- Co (P63/mmc, hcp, 523 K): elastic constant C33 (experimental) 338.6 GPa
- SiO2 (alpha quartz): elastic constant C33 (experimental) 107.2 GPa